Reported measurements

compound, source, Curie-Weiss temperature [K]
CoCl2 (in the basal plane), lab-measured, 27.2
"NdOs4Sb12 (Im-3, filled skutterudite, Curie-Weiss fit above about 50 K)", lab-measured, -43
"NdOs4B4 (P42/n, NdCo4B4 type)", lab-measured, -6
GdCo2B2 (along a), lab-measured, 29.5
Fe2O3 (rhombohedral), lab-measured, -2000
NH4FePO4(H2O) (Pmn21), lab-measured, -65
KV3(SO4)2(OH)6 (jarosite), lab-measured, 52
"YbNi3Al9 (R32, ErNi3Al9 type, Curie-Weiss fit above 80 K, along a)", lab-measured, -12
MnTe2, lab-measured, -528
HgCr2O4 (spinel), lab-measured, -32
Y2Co7B3, lab-measured, 337
CeCu2Sn2, lab-measured, -13.7
"YbMn6Al6 (I4/mmm, ThMn12 type)", lab-measured, -23
"Al70Pd20Mn8Ni2 (polycrystal, icosahedral quasicrystal, fit above 217 K, 1000 Oe)", lab-measured, 194.1
ErAl, lab-measured, 28
"NdOs4As12 (Im-3, filled skutterudite, approximate, low-temperature Curie-Weiss range)", lab-measured, 1.2
Nd0.62Pb0.38MnO3 (distorted perovskite), lab-measured, 225
U3Sb4, lab-measured, 148
Ho2NiB10 (Pbam), lab-measured, -7
"FeS (P63/mmc, NiAs type)", lab-measured, -917
MoS2Eu0.78(NH3)1.7, lab-measured, 9
Cs2NaCeCl6 (fit for 3.2-27 K), lab-measured, -1.45
TbBe13 (fit above 14 K), lab-measured, 14
TlCr5S8 (powder), lab-measured, -208